Laboratory data

Sc2O3 (includes estimated entropy below lowest measured temperature, 298.15 K) by measurement -> standard entropy 18.4 cal/(mol K)
CaMoO4 (298 K) by measurement -> standard entropy 28.6 cal/(mol K)
PrH2 (298 K) by measurement -> standard entropy 13.6 cal/(mol K)
UO2 (Fm-3m, uraninite, 298.15 K) by measurement -> standard entropy 18.63 cal/(mol K)
Co (sample contained 2.5% Fe, 298 K) by measurement -> standard entropy 7.18 cal/(mol K)
SrCO3 (strontianite, 298 K) by measurement -> standard entropy 23.3 cal/(mol K)
UO3 (α, 298 K) by measurement -> standard entropy 23.76 cal/(mol K)
MnCO3 (precipitated, 298 K) by measurement -> standard entropy 23.8 cal/(mol K)
SiO2 (quartz II, 298 K) by measurement -> standard entropy 10 cal/(mol K)
NaClO3 (298 K) by measurement -> standard entropy 29.5 cal/(mol K)
NpO2 (298 K) by measurement -> standard entropy 19.19 cal/(mol K)
Mn3O4 (298 K) by measurement -> standard entropy 37.2 cal/(mol K)